Values from experiment

formula	unit cell (lab-measured)
Pu (I4/mmm, δ′, 738 K)	a = 3.34 Å, c = 4.44 Å